Reported measurements

## MgCr2O4 (Fd-3m, spinel)
Measured results
density: 4430 kg/m³

## Fe0.65Ni0.35 (Fm-3m, fcc, 298 K)
Measured results
density: 8130 kg/m³

## Li2O (298 K)
Measured results
density: 2013 kg/m³

## Zr (298 K)
Measured results
density: 6519 kg/m³

## Cu2O (Pn-3m, cuprite)
Measured results
density: 6106 kg/m³

## Cu0.7Zn0.3 (70/30 brass, 298 K)
Measured results
density: 8600 kg/m³

## Ar (solid)
Measured results
density: 1636 kg/m³

## Al2O3 (α, long fibre, about 10 um diameter)
Measured results
density: 3900 kg/m³

## CoO (Fm-3m, cubic, 298 K)
Measured results
density: 6470 kg/m³

## Ca(NO3)2(H2O)4 (monoclinic, 298 K)
Measured results
density: 1896 kg/m³

## Sr (298 K)
Measured results
density: 2583 kg/m³

## Be (filament)
Measured results
density: 1828 kg/m³

## Tl (hcp)
Measured results
density: 11860 kg/m³

## Pu (200 K)
Measured results
density: 19990 kg/m³

## SiO2 (amorphous, fused quartz, typical approximate value)
Measured results
density: 2200 kg/m³

## CaCO3 (calcite, mineral cement in sandstone)
Measured results
density: 2721 kg/m³